Measured properties

composition, source, quadrupole splitting [mm/s]
"DyCrO3 (Fe probe in DyCrO3, for Fe, 296 K)", measured, 0.21
"Fe2O3 (powder, hematite, natural, in sedimentary rock, possibly Al/Ti substituted, for Fe, 78 K)", measured, 0.19
"K2IrBr6 (from perturbation of the magnetic spectrum, for Ir, 4.2 K)", measured, 0.2
"FeTe2 (within as-cast Ga13.3Te81.7Fe5 alloy, for Fe, 298 K)", measured, 0.48
"AuCN (for Au, 4.2 K)", measured, 7.97
"TeO2 (for Te, 77 K)", measured, 6.54
"FeI2 (just above magnetic transition temperature, for Fe)", measured, 0.81
"FeS2 (powder, pyrite, airborne particles, for Fe)", measured, 0.61
"OsO2 (188Os 155.02 keV line, as eQVzz/4, asymmetry taken as zero, for Os)", measured, 1.51
"FeZn10 (P63mc, delta, site C, nominal composition, for Fe, 300 K)", measured, 0.372